{"formula": "Cu (standard enthalpy of atomization, not 0 K)", "source": "experimental", "cohesive energy [kJ/mol]": 338}